composition & method & heat of fusion [kJ/mol] \\
\hline
Te (hexagonal) & experiment & 17.49 \\
LiCl (cubic) & experiment & 19.7 \\
MnCl2 (CdCl2 type) & experiment & 38 \\
Mg (hcp) & experiment & 8.69 \\
CaF2 (fluorite) & experiment & 29.8 \\
SeOF2 (Pca21, orthorhombic) & experiment & 8.1 \\
Sb & experiment & 19.87 \\
PbS & experiment & 36 \\
Ar (solid) & experiment & 1.18 \\
BaCl2 & experiment & 16.32 \\
BaCl2 & experiment & 16 \\
BeO & experiment & 85.41 \\
Au & experiment & 12.79 \\
Ga2Te3 & experiment & 61.92 \\
Au & experiment & 12.36 \\
Ga & experiment & 5.523 \\
Ta2O5 & experiment & 120 \\
Pb & experiment & 4.97 \\
Cd & experiment & 6.07 \\
PbBr2 & experiment & 16.4 \\
SrSO4 & experiment & 36 \\
KPO3 & experiment & 20.3 \\
I2 & experiment & 16 \\
Mg2Al4Si5O18 (cordierite) & experiment & 346 \\